Ti4O7 (α, triclinic cell) | experimental | unit cell a = 5.591 Å, b = 7.131 Å, c = 12.487 Å
Cd (HCP) | experimental | unit cell a = 2.979 Å, c = 5.618 Å
CsBF4 (BaSO4 type) | experimental | unit cell c = 7.7 Å
BiFeO3 (film, rhombohedral perovskite, sol-gel film annealed at 550 C) | experimental | unit cell a = 5.586 Å